Values from experiment

## MgSiO3 (orthorhombic, from measured expansion, bulk modulus and heat capacity, 298 K)
Measured results
Grüneisen parameter: 0.926

## MgCO3 (thermodynamic, with Hill average bulk modulus, 298 K)
Measured results
Grüneisen parameter: 1.35

## Cs (bcc)
Measured results
Grüneisen parameter: 1.29

## Ag (Fm-3m, fcc, 293 K)
Measured results
Grüneisen parameter: 2.38

## Pt
Measured results
Grüneisen parameter: 2.9